Measured properties

formula & method & superconducting temperature [K] \\
\hline
C (Fd-3m, film, diamond, heavily boron-doped, polycrystalline CVD thick film, diamagnetic onset) & experiment & 8.9 \\
Zr & experiment & 0.65 \\
Tl0.87Ba1.5La0.5CuO4.61 (polycrystal, after O2 annealing at 350 C) & experiment & 36 \\
Tl2Ba2CaCu2O8 (ceramic, Tl-2212, bulk transition, unirradiated) & experiment & 102 \\